Cu3SbSe4 (I-42m, stannite type, 298 K) | measured | thermal conductivity 3 W/(m K)